Reported measurements

composition, source, cohesive energy [kJ/mol]
"Sr (atomisation enthalpy at 298.15 K, 298.15 K)", measured, 164.4
Sn (0 K), measured, 301.3
"Na (standard enthalpy of atomization, not 0 K)", measured, 108
"As (standard enthalpy of atomisation from the element's standard state, not 0 K energy)", measured, 302
Ca (enthalpy of atomization), measured, 178.2
PdO, measured, 741
"WO3 (standard enthalpy of atomisation at 298 K, 298 K)", measured, 2439.8
"Rh (enthalpy of sublimation at 25 C, 298 K)", measured, 556